Values from experiment

| formula | unit cell, measured |
|---|---|
| Be (P63/mmc, hcp, 298 K) | a = 2.29 Å, c = 3.58 Å |
| Sr3Al2O6 (Pa-3, cubic) | a = 15.856 Å |
| NbF5 (monoclinic) | a = 9.62 Å, b = 14.43 Å, c = 5.12 Å |
| ZrSe2 | c = 6.132 Å |
| Rb0.27MoO3 (P63/mcm, hexagonal tungsten bronze type) | a = 7.321 Å, c = 7.683 Å |
| La0.6Sr0.4Fe0.2Mn0.8O3 (R-3c, powder, rhombohedral perovskite) | a = 5.495 Å, c = 13.366 Å |
| K2Mo15Se19 (rhombohedral In2Mo15Se19 type) | a = 9.74 Å, c = 58.16 Å |
| Cs2OsF6 (powder, hexagonal) | a = 6.26 Å, c = 5 Å |